Experiments find that LiF (Fm-3m, NaCl structure, 300 K) has a zone-centre LO phonon of 657 cm⁻¹.

Experiments find that AlSb (F-43m, zincblende, 300 K) has a zone-centre LO phonon of 338 cm⁻¹.